As measured, ZnO (true density, relative to water) is found to have a density of 5.606 g/cm³.
Fe3O4 was studied experimentally, and its density equals 4.9 g/cm³.
Sb2O3 (Fd-3m, senarmontite) was studied experimentally, and its density equals 5.5 g/cm³.
As measured, LiAlFPO4 (amblygonite) is found to have a density of 3 g/cm³.
Pd (given as specific gravity) was studied experimentally, and its density equals 12 g/cm³.
GaN (298 K) was studied experimentally, and its density equals 6.09 g/cm³.
As measured, Cu2MgSnSe4 (polycrystal, tetragonal, directly measured) is found to have a density of 5.188 g/cm³.
As measured, LaAl4 (rhombic) is found to have a density of 4.167 g/cm³.
As measured, Mg3As2 (298 K) is found to have a density of 3.15 g/cm³.
Na0.3K0.7Cl (X-ray density from lattice constant) was studied experimentally, and its density equals 2.0217 g/cm³.
As measured, Mg2Al4Si5O18 (ceramic, cordierite, high-density grade, zero open porosity) is found to have a density of 2.5 g/cm³.
As measured, Rb (293 K) is found to have a density of 1.55 g/cm³.